Reported measurements

| formula | unit cell, measured |
|---|---|
| ScCl3 (α-TiCl3 type) | a = 6.38 Å, c = 17.78 Å |
| Ti6(Fe0.45Ge0.55)23 (Fm-3m, polycrystal, Th6Mn23 type) | a = 11.7 Å |